Values from experiment

[measured] CeSn3 (Pm-3m, Cu3Au type): bulk modulus = 54.3 GPa
[measured] MgSiO3 (high-pressure clinoenstatite, isothermal, uncertainty 17 GPa, 300 K): bulk modulus = 106.4 GPa